Laboratory data

composition	resistivity (experimental) [μΩ cm]
Er (P63/mmc, hcp)	81
W (298 K)	5.7
Au (ideal, residual resistivity subtracted, 250 K)	1.8
NbSi2 (film, metal on poly-Si, sintered at 900 °C)	50
TiSe2 (electrical conductivity, 298 K)	2000
Be (P63/mmc, hcp)	4.1
Ag (conductivity)	1.7
Pt0.9Ir0.1 (annealed at 1000 C, 273 K)	23